| formula | bond length [Å], experimental |
|---|---|
| NaK5Cl2(S2O6)2 (for S-S) | 2.08 |
| Ne (Fm-3m, fcc, for Ne-Ne, 4 K) | 3.16 |
| PdBi2 (α (mC12), for Pd-Pd) | 2.92 |
| FeF2 (shorter Fe-F distance of compressed octahedron, for Fe-F) | 1.99 |
| LiSi (I41/a, for Li-Li) | 2.725 |
| V (Im-3m, bcc, listed as atomic diameter, for V-V) | 2.632 |
| Ba3Sc4O9 (R3, rhombohedral, average over ScO6 octahedra, for Sc-O) | 2.143 |
| Nb (Im-3m, bcc, for Nb-Nb) | 2.852 |
| FeSb2S4 (berthierite, for Sb-S) | 2.5 |
| S (α-S8, for S-S) | 2.037 |
| WO3 (P-1, β, triclinic, shortest bond of W(2) site, W(2)-O(11), for W-O, 298 K) | 1.775 |
| Gd2Ti2O7 (average, coordination number 8, for Gd-O) | 2.46 |
| V2O3 (mean metal-ligand distance, 6-coordinate, for V-O) | 2.01 |
| RhBe6.6 (P-6m2, hexagonal, related to CaZn5 type, for Be-Be) | 2.039 |
| Al2O3 (γ, spinel type, for Al-O) | 1.78 |
| PCl5 (in PCl6- ion, for P-Cl) | 2.07 |